Laboratory data

Experiments find that Sn (β (white tin, tetragonal), 298 K) has a heat capacity of 27 J/(mol K).
Experiment gives Pt (298 K) a heat capacity of 25.96 J/(mol K).
Experiments find that Fe (standard conditions) has a heat capacity of 25.1 J/(mol K).
Experiment gives Al2O3 (R-3c, ruby, doped with 1.6e19 cm-3 Cr3+, 300 K) a heat capacity of 77.5 J/(mol K).
Experiment gives Sn (298 K) a heat capacity of 26.1 J/(mol K).
Experiments find that MnSe (α, 298.15 K) has a heat capacity of 51.05 J/(mol K).
Experiment gives CF0.597 ((C2F)n graphite fluoride, 300 K) a heat capacity of 18.54 J/(mol K).
Experiments find that Ir (mean over 0-100 C, 273 to 373 K) has a heat capacity of 25.8 J/(mol K).
Experiment gives B4C a heat capacity of 52 J/(mol K).
Experiments find that Ni2SiO4 (298 K) has a heat capacity of 127.01 J/(mol K).
Experiments find that Fe3O4 (Fd-3m, magnetite, 298 K) has a heat capacity of 150.89 J/(mol K).
Experiments find that V has a heat capacity of 25 J/(mol K).
Experiments find that As (298 K) has a heat capacity of 24.8 J/(mol K).
Experiments find that CuSO4(H2O)3 (Cc, bonattite, 298.15 K) has a heat capacity of 205 J/(mol K).
Experiment gives Bi (mean over the range, 273 to 373 K) a heat capacity of 26.1 J/(mol K).
Experiment gives Ni (300 K) a heat capacity of 25.8 J/(mol K).